Laboratory data

compound, source, unit cell
BaI2 (C23), measured, "a = 8.922 Å, b = 10.695 Å, c = 5.304 Å"
K9(H2O)10Al9Si23O64 (montesommaite), measured, "a = 10.099 Å, b = 10.099 Å, c = 17.307 Å"
"FeSi2 (film, β, nanocrystalline sputtered film on Si, annealed)", measured, "a = 9.83 Å, b = 7.711 Å, c = 7.805 Å"
Dy2O3 (hexagonal), measured, "a = 3.82 Å, c = 6.11 Å"
GeS2 (C44 type), measured, "a = 11.68 Å, b = 22.39 Å, c = 6.87 Å"
GdCl3 (hexagonal), measured, "a = 7.363 Å, c = 4.105 Å"
Li13Ba8GaSb12 (monoclinic), measured, "a = 18.065 Å, b = 4.941 Å, c = 13.012 Å"
AgCrSnSe4 (cubic), measured, a = 10.97 Å
"BaTiO3 (Pm-3m, cubic perovskite, 1645 K)", measured, a = 4.07 Å
"Cu26Ta2Sn6S32 (polycrystal, cubic, hot-pressed sintered compact)", measured, a = 10.895 Å
"B2O (P3, trigonal, diamond-type)", measured, c = 7.052 Å
Ce0.5Dy1.5PbSi2S8 (trigonal), measured, "a = 8.886 Å, c = 26.213 Å"
"Li3Hg (Fm-3m, Li3Bi type, cubic)", measured, a = 6.548 Å
TiC0.61H0.33 (fcc), measured, a = 4.32 Å
"Ar (Fm-3m, cubic close packed, 20 K)", measured, a = 5.318 Å
"ZnSnP2 (I-42d, chalcopyrite)", measured, a = 5.651 Å
Fe4N (γ' (cubic)), measured, a = 3.8 Å
NaAl11O17 (diaoyudaoite), measured, "a = 5.618 Å, c = 22.62 Å"
Nd1.2Ba1.8Cu3O7.10 (tetragonal 1-2-3), measured, "a = 3.89 Å, c = 11.696 Å"
"LiHoF4 (I41/a, scheelite)", measured, "a = 5.175 Å, c = 10.74 Å"
"K (Im-3m, bcc)", measured, a = 5.25 Å
Ni(OH)2 (CdI2 type), measured, "a = 3.123 Å, c = 4.604 Å"
"Tl2Ba2Ca3Cu4O12 (I4/mmm, tetragonal I4/mmm)", measured, "a = 3.9 Å, c = 42 Å"
"Dy3AlC0.7 (Pm-3m, perovskite)", measured, a = 4.85 Å